Values from experiment

formula & method & unit cell \\
\hline
Fe2W (P63/mmc, MgZn2 type) & experiment & a = 4.74 Å, c = 7.726 Å \\
Bi2Pt2O7 (face-centred cubic) & experiment & a = 10.36 Å \\
YP5O14 (type III) & experiment & a = 8.718 Å, b = 12.73 Å, c = 8.939 Å \\
Gd(OH)2NO3 & experiment & a = 6.34 Å, b = 3.715 Å, c = 7.728 Å \\
Fe0.1Co0.9 (fcc, 298 K) & experiment & a = 3.54 Å \\
Pr2O2Se (hexagonal) & experiment & a = 4.01 Å, c = 7.04 Å \\
H2Ca2Nb2TiO10 (I4/mmm, powder, Sr4Ti3O10 type) & experiment & a = 3.844 Å, c = 28.67 Å \\
La0.55Li0.36TiO3 (Pm-3m) & experiment & a = 3.872 Å \\
Cu2SnS3 (cubic (disordered), 300 K) & experiment & a = 5.445 Å \\
MgAl2Si3O10 & experiment & a = 5.182 Å, c = 5.36 Å \\
La3Fe0.5SnS7 (hexagonal) & experiment & a = 10.291 Å, c = 6.002 Å \\
BaTiO3 (tetragonal perovskite, 298 K) & experiment & a = 3.99 Å, c = 4.03 Å \\
Yb0.35Tm0.65S (Fm-3m, film, NaCl type) & experiment & a = 5.51 Å \\
FeSb2 (powder, marcasite, 298 K) & experiment & a = 5.833 Å, b = 6.54 Å, c = 3.2 Å \\
NaH3(SeO3)2 (paraelectric, monoclinic, 298 K) & experiment & b = 4.82 Å \\
MgSO4(H2O) (kieserite) & experiment & a = 6.89 Å, b = 7.61 Å, c = 7.63 Å \\
V (298 K) & experiment & a = 3.024 Å \\
Co (P63/mmc, hcp, along a) & experiment & a = 2.507 Å \\
FeBr2 (hexagonal) & experiment & a = 3.74 Å, c = 6.171 Å \\
Nb6Co16Ge7 (Fm-3m, G phase, Mg6Mn23 type) & experiment & a = 11.476 Å \\
Al2Si2O5(OH)4 (kaolinite) & experiment & a = 5.16 Å, b = 8.94 Å, c = 7.38 Å \\
MnCl2(H2O)4 (α, P21/n setting, 298 K) & experiment & b = 9.513 Å \\
BaHgS2 & experiment & a = 4.215 Å, b = 14.388 Å, c = 7.338 Å \\
LaMn0.95Cr0.05O3 (monoclinic distorted perovskite) & experiment & a = 7.958 Å, b = 7.723 Å, c = 7.958 Å \\